Laboratory data

[measured] EuB6: magnetic order = ferromagnetic
[measured] Lu2Fe16.5Ru0.5: magnetic order = antiferromagnetic
[measured] LaSrFeO4 (K2NiF4 type, insulating): magnetic order = antiferromagnetic
[measured] Ni52Mn12.5Fe12.5Ga23 (martensite, 90 K): magnetic order = ferromagnetic
[measured] NiO (NaCl type): magnetic order = antiferromagnetic
[measured] Na2Rb0.3Cs0.7C60 (polymer): magnetic order = antiferromagnetic
[measured] CoCr2O4 (spinel, ferrimagnetic spiral below 25 K): magnetic order = ferrimagnetic
[measured] Fe3W3N (eta-carbide type): magnetic order = ferromagnetic
[measured] Li0.8Cr0.8Ni0.4O2 (R-3m, polycrystal, α-NaFeO2 type): magnetic order = antiferromagnetic
[measured] Co3B2O6 (Pnnm, polycrystal, kotoite): magnetic order = antiferromagnetic
[measured] NaCrS2: magnetic order = antiferromagnetic
[measured] FeF2 (bct magnetic-ion lattice): magnetic order = antiferromagnetic
[measured] HoMnO3 (orthorhombic, E-type collinear order): magnetic order = antiferromagnetic
[measured] Dy0.33Ho0.33Er0.33Ni (Pnma, polycrystal, FeB type): magnetic order = ferromagnetic
[measured] UOS: magnetic order = antiferromagnetic
[measured] Th2Fe14B: magnetic order = ferromagnetic
[measured] BaFe12O19 (magnetoplumbite): magnetic order = ferrimagnetic
[measured] TbCoSn (Pnma, TiNiSi type): magnetic order = antiferromagnetic
[measured] Cr (Im-3m, bcc, sinusoidally modulated spin density wave): magnetic order = antiferromagnetic
[measured] RbFeF4 (along c, 4.2 K): magnetic order = antiferromagnetic
[measured] Cr0.3333TiS2: magnetic order = ferromagnetic
[measured] UIr2Si2 (P4/nmm, CaBe2Ge2 type): magnetic order = antiferromagnetic
[measured] Sr2FeWO6 (double perovskite): magnetic order = antiferromagnetic
[measured] Yb2Sn2O7 (polycrystal, pyrochlore): magnetic order = ferromagnetic
[measured] Fe7Se8 (NiAs type, ordered vacancies): magnetic order = ferrimagnetic
[measured] Co2TiO4: magnetic order = ferrimagnetic
[measured] ErCr4Al8: magnetic order = antiferromagnetic
[measured] Fe(OH)2 (planar antiferromagnet): magnetic order = antiferromagnetic
[measured] Cr (itinerant): magnetic order = antiferromagnetic
[measured] Lu2Fe17 (P63/mmc, Th2Ni17 type): magnetic order = ferromagnetic
[measured] TbVO3 (orthorhombic, canted): magnetic order = antiferromagnetic
[measured] CoPt (Fm-3m, A1, disordered): magnetic order = ferromagnetic